| composition | Seebeck coefficient [μV/K], experimental |
|---|---|
| TiN0.935 | -7.1 |
| LaSi2 | -4.2 |